Mg1.75Fe0.25SiO4 (olivine, for Fe) by measurement -> quadrupole splitting 3 mm/s
YbVO3 (for Yb, 15 K) by measurement -> quadrupole splitting 3.6 mm/s
Be3Al2Si6O18 (P6/mcc, powder, beryl (emerald), dilute Fe3+ impurity at Al site, natural Bahia emerald, for Fe, 77 K) by measurement -> quadrupole splitting 0.6 mm/s
PbSnF4 (for Sn, 80 K) by measurement -> quadrupole splitting 1.7 mm/s
Fe2F5(H2O)2 (powder, inverse weberite, Fe3+ site, paramagnetic range, for Fe) by measurement -> quadrupole splitting 0.59 mm/s
Fe(BF4)2(H2O)6 (for Fe, 298 K) by measurement -> quadrupole splitting 1.3 mm/s
FeS2 (Pnnm, marcasite, for Fe) by measurement -> quadrupole splitting 0.51 mm/s
Fe2O3 (amorphous, film, ultra-thin film on graphite; same at 79 K, for Fe, 298 K) by measurement -> quadrupole splitting 0.95 mm/s
FeTiO3 (ilmenite, natural lunar ilmenite within regolith, for Fe) by measurement -> quadrupole splitting 0.7 mm/s
FeTiO3 (for Fe, 298 K) by measurement -> quadrupole splitting 0.65 mm/s
FeF3 (P6/mmm, hexagonal tungsten bronze, paramagnetic range, for Fe) by measurement -> quadrupole splitting 0.2 mm/s
FePSe3 (rhombohedral, for Fe, 298 K) by measurement -> quadrupole splitting 1.4 mm/s
KAu(CN)4 (for Au) by measurement -> quadrupole splitting 6.9 mm/s
SnO (for Sn, 78 K) by measurement -> quadrupole splitting 1.3 mm/s
NiTiO3 (dilute Fe probe, for Fe, 298 K) by measurement -> quadrupole splitting 0.37 mm/s
Fe2SiO4 (fayalite, paramagnetic; other of two Fe2+ sites, M1 or M2 not identified, for Fe, 1000 K) by measurement -> quadrupole splitting 1.4 mm/s
Gd2Fe14B (16k1 site, for Fe, 298 K) by measurement -> quadrupole splitting 0.22 mm/s
Ir(NH3)5Cl3 (for Ir) by measurement -> quadrupole splitting 2.1 mm/s
SrFe3Cr9O19 (2b site, paramagnetic, for Fe, 295 K) by measurement -> quadrupole splitting 2.2 mm/s
Fe9(PO4)O8 (Fe(4) octahedral Fe(II), first doublet, fit model I, for Fe, 292 K) by measurement -> quadrupole splitting 1.3 mm/s
Ca3Fe2(SiO4)3 (andradite, octahedral site, for Fe, 298 K) by measurement -> quadrupole splitting 0.57 mm/s
(XeF)(BiF6) (for Xe) by measurement -> quadrupole splitting 41 mm/s
Fe3(PO4)2(OH)2(H2O)6 (ferrostrunzite, Fe2+ in O2(OH2)4 site, second doublet, for Fe, 50 K) by measurement -> quadrupole splitting 3.1 mm/s
FeS2 (Pa-3, pyrite, natural mineral, for Fe) by measurement -> quadrupole splitting 0.63 mm/s